Researchers measured Fe3O4 (magnetite) and found that its heat capacity is 155 J/(mol K).
Researchers measured Ta2H (on rising side of transition peak near 305 K, 296.86 K) and found that its heat capacity is 78.09 J/(mol K).
Researchers measured Na4P2O7 (rhomb, 298 K) and found that its heat capacity is 241.12 J/(mol K).
Researchers measured Al (Fm-3m, fcc, mean over 0-100 C, 273 to 373 K) and found that its heat capacity is 24.7 J/(mol K).